Reported measurements

Experiment gives InLa3 (Pm-3m, L1_2) a unit cell of a = 5.07 Å.
Experiment gives Ca9.10Co0.90(PO4)6F2 (P63/m, apatite) a unit cell of a = 9.358 Å, c = 6.849 Å.